## FeS2 (orthorhombic)
Measured results
density: 4.87 g/cm³

## Ge8Mn5.33Pd10.66 (Pnma, orthorhombic, X-ray density)
Measured results
density: 9.29 g/cm³

## Fe3O4 (Fd-3m, magnetite, specific gravity)
Measured results
density: 5.2 g/cm³

## RuSi
Measured results
density: 8.246 g/cm³

## Ti (P63/mmc, hcp, 293 K)
Measured results
density: 4.506 g/cm³

## Fe (polycrystal, 99.95% purified iron sheet)
Measured results
density: 7.88 g/cm³

## Mg2P2O7(H2O)3 (given as specific gravity)
Measured results
density: 2.56 g/cm³

## (NH4)2PtI6 (cubic)
Measured results
density: 4.61 g/cm³

## Pb4SO4(CO3)2(OH)2 (susannite)
Measured results
density: 6.5 g/cm³

## Mn5H2(PO4)4(H2O)4 (hureaulite, natural, some Fe for Mn)
Measured results
density: 3.19 g/cm³

## ZrBr3
Measured results
density: 4.52 g/cm³

## PtBiTe (Pa-3, maslovite, calculated from X-ray cell)
Measured results
density: 11.81 g/cm³